Reported measurements

When Au (at 600 nm, bulk sample, 298 K) is measured, the refractive index is 0.21.

Researchers measured Pb2(SO4)O (at 589 nm, lanarkite, monoclinic, mineral data, greatest principal value) and found that its refractive index is 2.